Reported measurements

Y2O3 (Ia-3) by measurement -> melting point 2450 °C